- Hf (β (bcc)): melting point (measured) 2500 K